Laboratory data

- GdTiO3 (orthorhombic perovskite): unit cell (lab-measured) a = 5.407 Å, b = 5.667 Å, c = 7.692 Å
- LiYO2 (I41/amd, tetragonal, α-LiFeO2 type): unit cell (lab-measured) a = 4.44 Å, c = 10.35 Å
- Li4HgSn2Se7 (monoclinic, 153 K): unit cell (lab-measured) a = 18.286 Å, b = 7.197 Å, c = 10.809 Å
- NaBi(MoO4)2 (scheelite type): unit cell (lab-measured) a = 5.267 Å, c = 11.552 Å
- PuBe13 (Fm-3c, NaZn13 type, Be-rich): unit cell (lab-measured) a = 10.282 Å
- NaCaMn3(AsO4)3 (arseniopleite, alluaudite type, cell transformed to C2/c setting): unit cell (lab-measured) a = 12.36 Å, b = 13.06 Å
- SiO2 (Fd-3m, faujasite (siliceous, ZDDAY), dealuminated zeolite Y, almost pure silica, 298 K): unit cell (lab-measured) a = 24.258 Å
- Sr2ScMnPO3 (P4/nmm, polycrystal): unit cell (lab-measured) a = 4.065 Å, c = 15.803 Å
- NaZn(OH)3 (P42/mbc, tetragonal): unit cell (lab-measured) a = 10.86 Å, c = 5.35 Å
- Rb1.57Mn0.95Sn2.05S6 (trigonal): unit cell (lab-measured) a = 3.683 Å, c = 25.934 Å
- Mg9(SiO4)4F2 (clinohumite, P21/b setting, a unique, alpha 100.9 deg): unit cell (lab-measured) a = 4.74 Å, b = 10.226 Å, c = 13.582 Å
- SnSe (orthorhombic): unit cell (lab-measured) a = 4.46 Å, b = 4.19 Å, c = 11.57 Å
- Fe3Si4O10(OH)2 (minnesotaite): unit cell (lab-measured) b = 9.42 Å
- Pb4Cu(SO4)2(OH)6 (chenite): unit cell (lab-measured) a = 5.791 Å, b = 7.94 Å, c = 7.976 Å
- HoPdGa2 (MgCuAl2 type): unit cell (lab-measured) a = 4.369 Å, b = 10.055 Å, c = 6.595 Å
- TbCo2Ge2 (I4/mmm, powder, ThCr2Si2 type): unit cell (lab-measured) a = 3.984 Å, c = 10.059 Å
- TiOBr: unit cell (lab-measured) a = 3.785 Å, b = 3.485 Å, c = 8.525 Å
- Cd5(PO4)2GeO4 (silicocarnotite type): unit cell (lab-measured) a = 6.734 Å, b = 15.107 Å, c = 10.21 Å
- Al2Cu (I4/mmm, θ', metastable precipitate in Al matrix): unit cell (lab-measured) a = 4.04 Å, c = 5.8 Å
- CaFe2As2 (tetragonal): unit cell (lab-measured) a = 3.892 Å
- Ni10P3Sn5 (T3, Ni10P3Sn5 type, triclinic): unit cell (lab-measured) b = 8.382 Å
- IrP2 (arsenopyrite, 298 K): unit cell (lab-measured) b = 5.792 Å
- Cs2Ga6Ge3Te14 (trigonal): unit cell (lab-measured) a = 8.248 Å, c = 14.273 Å
- Ag2ZnGeS4 (tetragonal): unit cell (lab-measured) c = 10.332 Å